Laboratory data

In the laboratory, Pd (ideal, residual resistivity subtracted, 273 K) shows a resistivity of 9.7 μΩ cm.

In the laboratory, Os (hcp) shows a resistivity of 8.1 μΩ cm.

In the laboratory, Gd4Sb3 (anti-Th3P4 type (anti D7_3)) shows a resistivity of 220 μΩ cm.

In the laboratory, Ti (bulk value) shows a resistivity of 47.8 μΩ cm.

In the laboratory, Ni0.889Cr0.111 (annealed 400 C 1 h, nominal composition converted from wt%) shows a resistivity of 72.8 μΩ cm.

In the laboratory, Pt0.892Rh0.108 (293 K) shows a resistivity of 17 μΩ cm.

According to lab measurements, Pt (ideally pure element, intrinsic part, 80 K) has a resistivity of 1.91 μΩ cm.

In the laboratory, TiSi2 (orthorhombic, TiSi2 type, along c, 298 K) shows a resistivity of 12 μΩ cm.

According to lab measurements, GdB6 (arc-melted, 298 K) has a resistivity of 31 μΩ cm.

In the laboratory, Mn (α, 273 K) shows a resistivity of 143.5 μΩ cm.

According to lab measurements, Mg (P63/mmc, hcp, 293 K) has a resistivity of 4.47 μΩ cm.

According to lab measurements, PtO2 (rutile or MoO2 type, possibly a semimetal, 300 K) has a resistivity of 600 μΩ cm.

According to lab measurements, Nd (polycrystal, 293 K) has a resistivity of 62.5 μΩ cm.

According to lab measurements, Re (polycrystal, hcp, 3000 K) has a resistivity of 118 μΩ cm.

In the laboratory, Fe0.512Ni0.488 (50 wt% Fe, 300 K) shows a resistivity of 31.4 μΩ cm.

According to lab measurements, Th (α, value at 300 K minus value at 4 K, 300 K) has a resistivity of 14 μΩ cm.

According to lab measurements, Na (273 K) has a resistivity of 4.26 μΩ cm.

In the laboratory, Ag (99.95 wt% min purity) shows a resistivity of 1.47 μΩ cm.

In the laboratory, Cu (polycrystal, annealed copper standard (IACS), 293 K) shows a resistivity of 1.724 μΩ cm.

According to lab measurements, Ca (Fm-3m, fcc, electrical conductivity, 300 K) has a resistivity of 3.6 μΩ cm.

According to lab measurements, C (graphite, natural crystal, sample EP-7, in the basal plane, 77.4 K) has a resistivity of 20 μΩ cm.

According to lab measurements, HfSi2 (bulk material, depends strongly on preparation) has a resistivity of 62 μΩ cm.

In the laboratory, TiNi (Ti-55 wt% Ni, nominally equiatomic, 1173 K) shows a resistivity of 132 μΩ cm.

In the laboratory, Fe0.65Ni0.35 (fcc, Invar, 36 wt% Ni) shows a resistivity of 75 μΩ cm.

In the laboratory, Zr (P63/mmc, polycrystal, hcp, 295 K) shows a resistivity of 42.4 μΩ cm.

In the laboratory, MgB2 (film, 20 nm thick un-patterned film, 295 K) shows a resistivity of 13 μΩ cm.

According to lab measurements, Co62Fe4Ni4Si10B20 (amorphous) has a resistivity of 190 μΩ cm.

According to lab measurements, Y (P63/mmc, hcp, 298 K) has a resistivity of 55.6 μΩ cm.

In the laboratory, UCu5 (295 K) shows a resistivity of 268 μΩ cm.

In the laboratory, Cr (600 K) shows a resistivity of 24.7 μΩ cm.

According to lab measurements, Ca (78.2 K) has a resistivity of 0.63 μΩ cm.

In the laboratory, Cu (residual resistivity subtracted, 295 K) shows a resistivity of 1.7 μΩ cm.